composition	elastic constant C44 (lab-measured) [GPa]
BaMnF4 (orthorhombic, constant electric field)	20
U (α-U)	124
Bi (295 K)	11
Ca10(PO4)6F2 (fluorapatite, 298 K)	44